Some typical values of the gap are 1.86 eV for ZnLa2Se4 and 0 eV for CeZn.